{"formula": "Ni (polycrystal, paramagnetic region, for Ni, 973 to 1463 K)", "source": "measured", "activation energy of diffusion [kJ/mol]": 285.1}
{"formula": "Mo (for Co, 2123 to 2623 K)", "source": "measured", "activation energy of diffusion [kJ/mol]": 448}
{"formula": "Al0.9931Cu0.0069 (polycrystal, for Zn, 714 to 894 K)", "source": "measured", "activation energy of diffusion [kJ/mol]": 115.2}
{"formula": "Al0.45Li0.50In0.05 (for Li, 300 to 353 K)", "source": "measured", "activation energy of diffusion [kJ/mol]": 11.1}
{"formula": "Nb (for Nb)", "source": "measured", "activation energy of diffusion [kJ/mol]": 402}
{"formula": "Al2O3 (tritium as diffusing species, for H, 573 to 1273 K)", "source": "measured", "activation energy of diffusion [kJ/mol]": 132}
{"formula": "Th (Fm-3m, α (fcc), for O)", "source": "measured", "activation energy of diffusion [kJ/mol]": 205}
{"formula": "LiF (for F)", "source": "measured", "activation energy of diffusion [kJ/mol]": 214}
{"formula": "MoO3 (for O)", "source": "measured", "activation energy of diffusion [kJ/mol]": 203.06}
{"formula": "La (Im-3m, γ, bcc, for La)", "source": "measured", "activation energy of diffusion [kJ/mol]": 102.6}
{"formula": "W (volume diffusion, low Th content, for Th, 1993 to 2523 K)", "source": "measured", "activation energy of diffusion [kJ/mol]": 500}
{"formula": "Fe (Fm-3m, fcc (austenite), for C, 1273 K)", "source": "measured", "activation energy of diffusion [kJ/mol]": 131}
{"formula": "Nb0.10U0.90 (polycrystal, for U, 1073 to 1313 K)", "source": "measured", "activation energy of diffusion [kJ/mol]": 118.1}
{"formula": "Fe (Im-3m, α, for H)", "source": "measured", "activation energy of diffusion [kJ/mol]": 8.2}
{"formula": "Fe73Al27 (Pm-3m, B2, for Cr)", "source": "measured", "activation energy of diffusion [kJ/mol]": 239}
{"formula": "Zr (α, for Cu, along c, 888 to 1132 K)", "source": "measured", "activation energy of diffusion [kJ/mol]": 154.5}
{"formula": "W (bcc, for C)", "source": "measured", "activation energy of diffusion [kJ/mol]": 169}
{"formula": "AgCl (for Ag, 403 to 673 K)", "source": "measured", "activation energy of diffusion [kJ/mol]": 95}
{"formula": "Cu (for Au, 1023 to 1273 K)", "source": "measured", "activation energy of diffusion [kJ/mol]": 194}
{"formula": "Fe (δ, for H, 1667 to 1811 K)", "source": "measured", "activation energy of diffusion [kJ/mol]": 12.54}
{"formula": "Fe (for S, 1473 to 1623 K)", "source": "measured", "activation energy of diffusion [kJ/mol]": 202.6}
{"formula": "Au (for Au)", "source": "measured", "activation energy of diffusion [kJ/mol]": 174.5}
{"formula": "Mo (for Li, 1843 to 2243 K)", "source": "measured", "activation energy of diffusion [kJ/mol]": 470.6}
{"formula": "Ni (for Au, 1200 to 1400 K)", "source": "measured", "activation energy of diffusion [kJ/mol]": 272}